Reported measurements

Experiments find that SiO2 (low quartz (trigonal; β-quartz in source)) has a density of 2.65 g/cm³. Experiment gives NH4NO3 (β, 293 K) a density of 1.725 g/cm³. Experiment gives Sm2Si2O7 (P21/c, powder, type G (pseudo-orthorhombic, P21/n)) a density of 5.23 g/cm³. Experiments find that Lu3Fe5O12 (Ia-3d, garnet) has a density of 7.15 g/cm³. Experiments find that Mg(NO3)2 (cubic, 298 K) has a density of 2.3 g/cm³. Experiments find that Al2SiO5 (Pnma, sillimanite, specific gravity, rounded) has a density of 3.2 g/cm³. Experiment gives NH4Br (cubic, 237 K) a density of 2.4497 g/cm³. Experiment gives Fe0.717Al0.283 (nominal 16% Al by weight, quenched from 600 C) a density of 6.5 g/cm³. Experiment gives LiNbO3 (trigonal, X-ray density) a density of 4.64 g/cm³. Experiment gives SnO2 (cassiterite) a density of 6.997 g/cm³. Experiment gives ZnS (α, 300 K) a density of 3.98 g/cm³. Experiment gives Si3N4 (P63/m, β, theoretical (X-ray) density) a density of 3.194 g/cm³. Experiment gives Pt0.779Rh0.221 (293 K) a density of 19.61 g/cm³. Experiment gives CuNd3SnS7 (hexagonal, calculated from X-ray cell) a density of 5.267 g/cm³. Experiment gives CuCl2(H2O)2 (orthorhombic) a density of 2.51 g/cm³. Experiments find that FeWO4 (P2/c, ferberite (wolframite type), X-ray density, 298 K) has a density of 7.52 g/cm³. Experiment gives Sn(H2PO4)2 (orthorhombic, 296 K) a density of 3.167 g/cm³. Experiment gives Ce (hexagonal) a density of 6.66 g/cm³. Experiments find that C (diamond, marker matched to heavy liquid) has a density of 3.52 g/cm³. Experiments find that AgSbS2 (Cc, miargyrite, calculated from X-ray cell) has a density of 5.29 g/cm³. Experiment gives CdLu2S4 (Fd-3m, spinel) a density of 5.91 g/cm³. Experiment gives W (commercial purity, 298 K) a density of 19.3 g/cm³. Experiments find that CaAl2Si7O18(H2O)7 (stilbite, printed as specific gravity) has a density of 2.15 g/cm³. Experiment gives KCaCl3 (chlorocalcite (orthorhombic)) a density of 2.16 g/cm³.